composition	hyperfine field (experimental) [kOe]
Pd2MnSb (Fm-3m, polycrystal, L2_1, dilute Sn probe, 1% substituted for Sb; annealed 3 days at 700 °C, for Sn, 4.2 K)	220
TbFe2H4 (Fd-3m, C15, for H, 4.2 K)	18.5
Eu2TiO4 (I4/mmm, K2NiF4 type, extrapolated to 0 K, for Eu, 0 K)	305
Rh2MnSn (Fm-3m, L2_1 Heusler, Sn site, for Sn, 77 K)	31
Zr0.9Ti0.1Fe2 (for Fe, 300 K)	194
SrFeO3 (perovskite, high-spin Fe4+, for Fe, 4.2 K)	331
Fe3Ga (site A, for Fe, 298 K)	204
Fe (dilute Te-125 impurity in Fe, intermediate-field site associated with one vacancy, implanted I-125 source, for Te, 4.2 K)	550
Fe7S8 (monoclinic pyrrhotite, six-peak spectrum 2, for Fe, 77 K)	311
Fe2O3 (powder, maghemite, B (octahedral) site, for Fe, 80 K)	529
Au0.843Fe0.157 (approximate average, infinite-cluster subspectrum, aged 6 months, for Fe, 69 K)	227
Fe (at dilute impurity nuclei in magnetically saturated iron, for Sc, 0.05 K)	100
MnB (higher-frequency line of two, for Mn, 300 K)	206
Fe3O4 (magnetite, octahedral B site, magnetite in rust layer, for Fe)	460